Experimental results

Cu (film, at 1100 nm, typical value for PVD metal) was studied experimentally, and its refractive index equals 0.13.
As measured, Na4Al3Si9O24Cl (at 589 nm, marialite, in the basal plane) is found to have a refractive index of 1.544.
As measured, Ca5(PO4)2SiO4 (at 589 nm, silicocarnotite, greatest principal value) is found to have a refractive index of 1.64.
Zn3(PO4)2(H2O)4 (at 589 nm, parahopeite, least principal value) was studied experimentally, and its refractive index equals 1.614.
As measured, CdO (at 589 nm) is found to have a refractive index of 2.37.
Cu (film, at 1000 nm, vacuum-deposited thin film) was studied experimentally, and its refractive index equals 0.197.
As measured, KBr (at 5000 nm) is found to have a refractive index of 1.532.
CaCO3 (R-3c, at 455.5 nm, calcite, Cs alpha line, along c) was studied experimentally, and its refractive index equals 1.4925.